Measured properties

## Al2O3 (ceramic, at 8.5 GHz, 298 K)
Measured results
static permittivity: 9.31

## YCa4O(BO3)3 (22 component, 298 K)
Measured results
static permittivity: 12

## EuSe (at 23 GHz, unannealed, 4.2 K)
Measured results
static permittivity: 11.4

## AgF (low temperature)
Measured results
static permittivity: 10.8

## AgGaTe2 (along c, 300 K)
Measured results
static permittivity: 14.5

## TiO2 (at 100 kHz, along c, 298 K)
Measured results
static permittivity: 170

## Gd2O3 (cubic, bulk value)
Measured results
static permittivity: 13.6

## La(Mg0.5Sn0.5)O3 (ceramic, at microwave frequency)
Measured results
static permittivity: 20.1